The valence and conduction bands of Rb₄GeP₄Se₁₂ are separated by 2.0 eV. Cs₅P₅Se₁₂ is a semiconductor. Its band gap is about 2.17 eV.